Values from experiment

## SiO2 (quartz, visible)
Measured results
birefringence: 0.009

## K2ZrSi3O9 (P-6, at 589 nm, wadeite)
Measured results
birefringence: 0.03

## NaAlSi3O8 (at 589 nm, albite, maximum birefringence)
Measured results
birefringence: 0.008

## S (at 589 nm, α, orthorhombic)
Measured results
birefringence: 0.288

## SbI3 (R-3, at 700 nm, uniaxial negative, 295 K)
Measured results
birefringence: 0.46

## LiTaO3 (at 589 nm)
Measured results
birefringence: 0.006

## KAl3Si3O10(OH)2 (at 589 nm, muscovite)
Measured results
birefringence: 0.036

## ZnO (at 589 nm)
Measured results
birefringence: 0.015

## GaSe (at 1000 nm, approximate)
Measured results
birefringence: 0.35

## Ca(UO2)2(PO4)2(H2O)10 (at 589 nm, autunite, uniaxial negative)
Measured results
birefringence: 0.024

## MnTa2O6 (at 589 nm, manganotantalite)
Measured results
birefringence: 0.15

## K3B6O10Cl (at 1064 nm)
Measured results
birefringence: 0.0464

## RbNH2SO3 (at 589 nm)
Measured results
birefringence: 0.015

## Tl2Mg(SO4)2(H2O)6 (at 589 nm, monoclinic Tutton's salt)
Measured results
birefringence: 0.0244

## Al2O3 (R-3c, at 589 nm, corundum, maximum birefringence)
Measured results
birefringence: 0.008

## KSrCO3F (P-62m, at 450.2 nm)
Measured results
birefringence: 0.1145